Experimental results

Measurements on CsAl(SO4)2(H2O)12 (297.84 K) yield a heat capacity of 615 J/(mol K).

By experiment, one obtains for AgI (298 K) a heat capacity of 57 J/(mol K).

By experiment, one obtains for LiI (298 K) a heat capacity of 51 J/(mol K).

By experiment, one obtains for Si (298 K) a heat capacity of 20 J/(mol K).

By experiment, one obtains for Sm (298 K) a heat capacity of 27 J/(mol K).

Measurements on Al (technical grade) yield a heat capacity of 24 J/(mol K).

By experiment, one obtains for CrSi2 (298 K) a heat capacity of 59 J/(mol K).

Measurements on Zr (α, hexagonal, 298 K) yield a heat capacity of 25 J/(mol K).

By experiment, one obtains for AgCl (Fm-3m, rock salt (B1), 298.15 K) a heat capacity of 53 J/(mol K).

Measurements on LiAlO2 (300 K) yield a heat capacity of 68 J/(mol K).

By experiment, one obtains for Mg (mean over 0 to 100 C, 273 to 373 K) a heat capacity of 25 J/(mol K).

By experiment, one obtains for Ni (298 K) a heat capacity of 26 J/(mol K).

By experiment, one obtains for Na2CO3(H2O)10 (solid) a heat capacity of 549 J/(mol K).

By experiment, one obtains for SiO2 (quartz) a heat capacity of 43 J/(mol K).

Measurements on AlAs (cubic, 300 K) yield a heat capacity of 46 J/(mol K).

Measurements on Ag (fcc, 298 K) yield a heat capacity of 25 J/(mol K).

By experiment, one obtains for I2 (orthorhombic) a heat capacity of 56 J/(mol K).

By experiment, one obtains for H2O (P63/mmc, ice I (hexagonal), 273 K) a heat capacity of 37 J/(mol K).

By experiment, one obtains for Cu2O (291 K) a heat capacity of 61 J/(mol K).

Measurements on CuCl (298 K) yield a heat capacity of 49 J/(mol K).

Measurements on PbCl2 (273 K) yield a heat capacity of 76 J/(mol K).

By experiment, one obtains for Na3PO4 (298 K) a heat capacity of 153 J/(mol K).

By experiment, one obtains for Mg3Al2Si3O12 (pyrope, 298 K) a heat capacity of 326 J/(mol K).

Measurements on AgGaS2 (292 K) yield a heat capacity of 98 J/(mol K).